{"formula": "RuEu1.5Ce0.5Sr2Cu2O10 (film, c-oriented epitaxial film on SrTiO3, field along hard axis, along c, 5 K)", "source": "experimental", "saturation moment per atom [μB]": 0.024}
{"formula": "URhGe", "source": "experimental", "saturation moment per atom [μB]": 0.17}
{"formula": "YbNi5 (P6/mmm, CaCu5 type, saturation moment per rare earth ion, Ni non-magnetic, along c)", "source": "experimental", "saturation moment per atom [μB]": 0.6}
{"formula": "SmCo12B6 (R-3m, at 2 T, 4 K)", "source": "experimental", "saturation moment per atom [μB]": 0.36}
{"formula": "Nd(Co0.78Fe0.22)9Si2 (I41/amd, polycrystal, BaCd11-derived tetragonal, 4.2 K)", "source": "experimental", "saturation moment per atom [μB]": 1.1}
{"formula": "Ni0.963Si0.037 (extrapolated to 0 K)", "source": "experimental", "saturation moment per atom [μB]": 0.48}
{"formula": "Ti2FeRuRh4B2", "source": "experimental", "saturation moment per atom [μB]": 0.31}
{"formula": "PdPtF6 (4.2 K)", "source": "experimental", "saturation moment per atom [μB]": 0.21}